Laboratory data

When YbAgGe (P-62m, hexagonal, zero field, 4.2 K) is measured, the elastic constant C33 is 39.7 GPa.

When Ga (α-Ga) is measured, the elastic constant C33 is 135 GPa.

When C (graphite, along c) is measured, the elastic constant C33 is 37.1 GPa.

Researchers measured Al3Ti (tetragonal) and found that its elastic constant C33 is 217.5 GPa.